By experiment, one obtains for Sc (hcp, 298 K) a heat capacity of 6.1 cal/(mol K). By experiment, one obtains for Cd (298 K) a heat capacity of 6.3 cal/(mol K). Measurements on LiBr(H2O) (mean over temperature range, 278 to 368 K) yield a heat capacity of 23 cal/(mol K). By experiment, one obtains for P3N5 (298 K) a heat capacity of 36 cal/(mol K). By experiment, one obtains for Yb (293 K) a heat capacity of 6 cal/(mol K). By experiment, one obtains for OsO2 (298 K) a heat capacity of 14 cal/(mol K). By experiment, one obtains for VSi2 (298 K) a heat capacity of 15 cal/(mol K). Measurements on Eu2O3 (298 K) yield a heat capacity of 29 cal/(mol K). By experiment, one obtains for RbSeH (α, constant Cp from heat content over range, 298 to 420 K) a heat capacity of 16 cal/(mol K). By experiment, one obtains for AlBr3 (298 K) a heat capacity of 24 cal/(mol K). By experiment, one obtains for MgO (mean value over a temperature interval, 298 K) a heat capacity of 9.6 cal/(mol K). Measurements on CaAl4O7 (298 K) yield a heat capacity of 48 cal/(mol K). By experiment, one obtains for TeCl4 (constant Cp fitted from 298 K to melting point, 298 K) a heat capacity of 33 cal/(mol K). Measurements on W (293 K) yield a heat capacity of 6.2 cal/(mol K). Measurements on TlCl (297 K) yield a heat capacity of 13 cal/(mol K). By experiment, one obtains for Na2SiO3 a heat capacity of 27 cal/(mol K). Measurements on LiBr (298 K) yield a heat capacity of 12 cal/(mol K). Measurements on Eu2(SO4)3(H2O)8 (Cc, 298 K) yield a heat capacity of 146 cal/(mol K). By experiment, one obtains for Ni (298 K) a heat capacity of 6.2 cal/(mol K). Measurements on KCN (298 K) yield a heat capacity of 16 cal/(mol K). By experiment, one obtains for ICl (P21/c, α, 295.04 K) a heat capacity of 14 cal/(mol K). By experiment, one obtains for Ho (α, 298.15 K) a heat capacity of 6.5 cal/(mol K). By experiment, one obtains for KI (273 to 293 K) a heat capacity of 12 cal/(mol K). Measurements on LiI (298 K) yield a heat capacity of 12 cal/(mol K).